Laboratory data

In the laboratory, FeF3(H2O)0.33 (Cmcm, hexagonal tungsten bronze) shows a Néel temperature of 129 K.
According to lab measurements, Cr (Im-3m, bcc, incommensurate spin density wave) has a Néel temperature of 311 K.
According to lab measurements, DyFeO3 (Dy sublattice ordering) has a Néel temperature of 4.5 K.
In the laboratory, Mn3ZnN (perovskite) shows a Néel temperature of 191 K.
In the laboratory, Cu2OCl2 (approximate value) shows a Néel temperature of 70 K.
In the laboratory, TlFeF3 shows a Néel temperature of 100 K.
In the laboratory, O2 (α, monoclinic) shows a Néel temperature of 24 K.
In the laboratory, DyCrO3 (Dy sublattice ordering, not Cr) shows a Néel temperature of 2.2 K.
In the laboratory, NdRh4B4 (CeCo4B4 type) shows a Néel temperature of 1.31 K.
According to lab measurements, EuFeO3 (orthorhombic, Fe sublattice ordering, hydrothermal sample) has a Néel temperature of 671 K.
In the laboratory, CoUO4 (orthorhombic) shows a Néel temperature of 12 K.
According to lab measurements, MnCl2(H2O)4 has a Néel temperature of 1.626 K.
In the laboratory, NiMoO4 shows a Néel temperature of 19 K.
In the laboratory, FePS3 (C2/m, monoclinic) shows a Néel temperature of 126 K.
In the laboratory, CrSBr (Pmmn, FeOCl type) shows a Néel temperature of 132 K.
According to lab measurements, Cr0.95Fe0.05TiNdO5 (Pbam) has a Néel temperature of 17.5 K.